According to lab measurements, Ni2SiO4 (Pnma, olivine, mean over the M2 octahedron, for Ni-O) has a bond length of 2.1 Å.

According to lab measurements, CsRb2PdF5 (P4/mbm, tetragonal, square planar PdF4 units, for Pd-F) has a bond length of 1.94 Å.